Reported measurements

Al2SiO5 (kyanite, along b, 298 to 1073 K) was studied experimentally, and its linear thermal expansion coefficient equals 6.52 10⁻⁶/K.

Dy (along a, 293 K) was studied experimentally, and its linear thermal expansion coefficient equals 5.5 10⁻⁶/K.

BaPrCo1.8Sc0.2O6 (double perovskite, oxygen-deficient (O6-delta), low-temperature range, 303 to 573 K) was studied experimentally, and its linear thermal expansion coefficient equals 15.8 10⁻⁶/K.

Nd (1000 K) was studied experimentally, and its linear thermal expansion coefficient equals 11.3 10⁻⁶/K.

As measured, SiC (F-43m, β, CVD, 298 K) is found to have a linear thermal expansion coefficient of 2.9 10⁻⁶/K.

As measured, Cu (engineering copper, average value) is found to have a linear thermal expansion coefficient of 16.7 10⁻⁶/K.

La0.6Sr0.4Co0.2Fe0.8O3 (perovskite, 373 to 973 K) was studied experimentally, and its linear thermal expansion coefficient equals 14.9 10⁻⁶/K.

HfB2 (mean coefficient, along a) was studied experimentally, and its linear thermal expansion coefficient equals 7.49 10⁻⁶/K.